Values from experiment

Task: give the experimental result for CdS (cubic, 0 K value, 0 K).
Answer: band gap 2.44 eV